{"formula": "K2O (Fm-3m, cubic C1 type)", "source": "lab-measured", "heat of fusion [kJ/mol]": 30.1}
{"formula": "Na2Ti2O5", "source": "lab-measured", "heat of fusion [kJ/mol]": 109.7}